When La3Ga5.5Nb0.5O14 (langanite) is measured, the piezoelectric coefficient e11 is -0.45 C/m².